Experimental results

## Mn (δ (bcc))
Measured results
linear thermal expansion coefficient: 41.6 10⁻⁶/K

## Al (linear term at 0 C of quadratic fit to measured length, 273 K)
Measured results
linear thermal expansion coefficient: 22.9 10⁻⁶/K